Reported measurements

composition & method & superconducting temperature [K] \\
\hline
In & experiment & 3.41 \\
H0.08Ta0.92 (body-centred cubic) & experiment & 3.26 \\
Sm0.95La0.05FeAsO0.85F0.15 & experiment & 52 \\
Mo0.22U0.78 (γ-U) & experiment & 2.03 \\
HgBa2Ca3Cu4O10 (Hg-1234, near-optimal doping, oxygen content 10+delta) & experiment & 130 \\
NaFe0.975Co0.025As (approximate, maximum of the doping series) & experiment & 20 \\
Pd1.75Te2 & experiment & 2.25 \\
NbSe2 (2H, bulk, zero field, approximate) & experiment & 7 \\
Ti0.85Ir0.15 (bcc, homogenized at 1400 C) & experiment & 1.7 \\
HgBa2CaCu2O6 (maximum Tc, with excess oxygen x) & experiment & 127 \\
Hg0.8Cr0.2Ba2CuO4.1 (1201, midpoint, after annealing; not superconducting as synthesised) & experiment & 57 \\
Ba2LaCu3O7 (zero resistance) & experiment & 78 \\